Measured properties

In the laboratory, CaLaBaCu2.88Fe0.12O7 shows a superconducting temperature of 50 K.
In the laboratory, V0.95Au0.05 shows a superconducting temperature of 2.25 K.
According to lab measurements, Nb3Ir (Pm-3n, A15, highest reported at stoichiometric composition) has a superconducting temperature of 1.7 K.
In the laboratory, Bi2Sr2CaCu2O8 (film, Bi-2212, underdoped) shows a superconducting temperature of 74 K.